By experiment, one obtains for W (thermionic cathode material) a work function of 4.52 eV. Measurements on Mo2B5 (298 K) yield a work function of 3.71 eV. By experiment, one obtains for Al (clean surface in vacuum) a work function of 4.33 eV. By experiment, one obtains for Mo ((110) face) a work function of 4.95 eV. By experiment, one obtains for Te (approximate) a work function of 4.73 eV. Measurements on UB4 (extrapolated to 0 K from linear high-temperature dependence) yield a work function of 3.4 eV. By experiment, one obtains for Au (polycrystal, clean surface) a work function of 5.4 eV. By experiment, one obtains for U (P42/mnm, β) a work function of 3.58 eV. Measurements on B (mean of literature values, surface cleanliness less certain) yield a work function of 4.6 eV. Measurements on CeB6 (effective Richardson value) yield a work function of 2.6 eV. Measurements on Cr3B4 (298 K) yield a work function of 3.14 eV. Measurements on C (monolayer, graphene, one layer, transferred onto Al2O3/Al foil) yield a work function of 4.56 eV.